HgS (at 1600 nm, cinnabar, in the basal plane) by measurement -> refractive index 2.7
MgO (film, approximate, at midpoint of transparency range) by measurement -> refractive index 1.7